By experiment, one obtains for Si0.75Ge0.25 (film, crystalline film) a thermal conductivity of 6.7 W/(m K). By experiment, one obtains for (Sm0.5La0.5)2(Zr0.6Ce0.4)2O7 (ceramic, defect fluorite, average over temperature) a thermal conductivity of 0.88 W/(m K). Measurements on Te (bulk, lattice part, in the basal plane, 300 K) yield a thermal conductivity of 1.6 W/(m K). Measurements on Mg (373 K) yield a thermal conductivity of 157 W/(m K). By experiment, one obtains for Cu0.55Ni0.45 (nominal 55Cu-45Ni alloy, 295 K) a thermal conductivity of 23 W/(m K). By experiment, one obtains for Y2O3 (ceramic, black, 99% pure, H2-treated, 0.5-4% porosity, 2023 K) a thermal conductivity of 5.3 W/(m K). Measurements on BN (P63/mmc, hexagonal, 7 nm thick layer, far below bulk, along c, 298 K) yield a thermal conductivity of 0.2 W/(m K). Measurements on NiO (cubic, 978 K) yield a thermal conductivity of 5 W/(m K). By experiment, one obtains for MgO (ceramic, corrected to zero porosity, 873 K) a thermal conductivity of 12 W/(m K). Measurements on SiO2 (polycrystal, α-quartz, mineral aggregate, average over orientations, 298 K) yield a thermal conductivity of 7.7 W/(m K). Measurements on LiF (typical value, depends on purity and specimen size, 0.6 K) yield a thermal conductivity of 2 W/(m K). Measurements on GaSb (zincblende, 298 K) yield a thermal conductivity of 33 W/(m K). By experiment, one obtains for HfO2 (P21/c, monoclinic, baddeleyite type) a thermal conductivity of 1.1 W/(m K). Measurements on Cu (Fm-3m, fcc) yield a thermal conductivity of 394 W/(m K). Measurements on Y3Al5O12 (ceramic, 200 K) yield a thermal conductivity of 17 W/(m K). By experiment, one obtains for LiYb0.05Y0.95F4 (along c, 200 K) a thermal conductivity of 7.3 W/(m K).